[experimental] BN (film, at 100 kHz, sputtered, 298 K): static permittivity = 3.8
[experimental] BeO (ceramic, 773 K): static permittivity = 5.8
[experimental] Bi3.25La0.75Ti3O12 (at 1 MHz, polymeric precursor method): static permittivity = 148
[experimental] Na0.92Bi0.08Nb0.92Mg0.04Ti0.04O3 (ceramic): static permittivity = 1000
[experimental] MgSO4(H2O)7 (298 K): static permittivity = 5.46
[experimental] MgNiSiO4 (Pnma, ceramic, olivine, microwave frequency, 91.1% dense): static permittivity = 6.61
[experimental] GaAs (linear extrapolation to 0 K from data above 100 K, 0 K): static permittivity = 12.35
[experimental] BaTiO3 (tetragonal perovskite, clamped, in the basal plane): static permittivity = 2000